Measured properties

formula, source, transition pressure [kbar]
"CeP (Fm-3m, NaCl type (B1), isostructural, to B1 with delocalized f electrons)", experimental, 55
"HgI2 (P42/nmc, red, to high-pressure yellow phase)", experimental, 13
"CdS (P63mc, wurtzite, to NaCl structure)", experimental, 26
"Fe (Im-3m, α, bcc, to close-packed Fe, listed as cubic or hexagonal, 293 K)", experimental, 133
"P (white, to black phosphorus, irreversible, hydrostatic, 473 K)", experimental, 12
"MnF2 (orthorhombic rutile-related, to distorted fluorite, tetragonal; approximate, 298 K)", experimental, 20
"Ce (Fm-3m, γ (fcc), to α phase (fcc), 298 K)", experimental, 7.6
"NaCl (Fm-3m, B1, to B2 (CsCl type))", experimental, 291
"RbMnCl3 (6H, to 3C perovskite, 973 K)", experimental, 7
ZnO (approximate), experimental, 90
"CdTiO3 (ilmenite, to perovskite, 873 K)", experimental, 12
"CeAl2 (Fd-3m, MgCu2 type, to isostructural intermediate-valent state, approximate, 300 K)", experimental, 65
"Yb (fcc, to bcc, 300 K)", experimental, 40
"SnTe (Fm-3m, NaCl type, onset, to orthorhombic SnS type, hydrostatic, wide two-phase region)", experimental, 16
"Fe (cubic, to hexagonal close-packed, 298 K)", experimental, 130
"TeO2 (P41212, paratellurite, to orthorhombic P2_12_12_1 phase)", experimental, 9